Q: What Néel temperature has been measured for RbCoBr3?
A: 36 K.

Task: give the experimental result for FeCr2Se4.
Answer: Néel temperature 218 K

Q: What Néel temperature has been measured for TbMnO3 (Tb sublattice ordering)?
A: 7 K.

Task: give the experimental result for CeRhAl4Si2 (P4/mmm, KCu4S3 type, upper of two successive antiferromagnetic transitions, zero field).
Answer: Néel temperature 14 K

Q: What Néel temperature has been measured for CsMnCl3(H2O)2?
A: 4.9 K.

Q: What Néel temperature has been measured for Ce(Pt0.9Pd0.1)6Al3 (polycrystal)?
A: 3.2 K.

Task: give the experimental result for GdBa2Cu3O7 (Gd moment ordering, oxygen content 7-δ).
Answer: Néel temperature 2.2 K

Q: What Néel temperature has been measured for CuFeS2?
A: 825 K.

Task: give the experimental result for Fe3(PO4)2 (sarcopside).
Answer: Néel temperature 44 K

Q: What Néel temperature has been measured for IrMn3 (Pm-3m, L12 (AuCu3 type), depends on atomic order)?
A: 960 K.

Q: What Néel temperature has been measured for Y3Ni13B2 (approximate; weak ferromagnetic component or cluster glass behaviour also present)?
A: 68 K.

Q: What Néel temperature has been measured for MnPt (atomically ordered)?
A: 970 K.